composition, source, zone-centre LO phonon [cm⁻¹]
"AlN (A1, extraordinary ray, along c)", experimental, 888
MgO, experimental, 718
"CdF2 (Fm-3m, fluorite, F1u mode)", experimental, 394
"GaN (P63mc, film, wurtzite, A1, Mg-doped, shoulder position approximate, 25 K)", experimental, 741